YFe0.75Cr0.25O3 (powder, orthorhombic perovskite, octahedral site, mean of hyperfine field distribution, for Fe, 300 K) by measurement -> hyperfine field 40.7 T
Tb2Sn2O7 (pyrochlore, for Tb) by measurement -> hyperfine field 180 T
FeOOH (film, γ (lepidocrocite), ultrathin film, 6 Fe monolayers, for Fe, 13 K) by measurement -> hyperfine field 46 T
Fe3O4 (magnetite, Fe3+ A site, average field, for Fe, 130 K) by measurement -> hyperfine field 50.4 T
Eu8Ga16Ge30 (Eu in small cages, static field from spectral fit, for Eu) by measurement -> hyperfine field 20 T
GdCo4B (6i site, for Co, 4.2 K) by measurement -> hyperfine field 5.7 T
Mn0.9Fe0.1Te2 (Pa-3, powder, pyrite, for Fe, 75 K) by measurement -> hyperfine field 4.6 T
SrFe12O19 (P63/mmc, powder, magnetoplumbite, 4f2 site, for Fe, 298 K) by measurement -> hyperfine field 51.3 T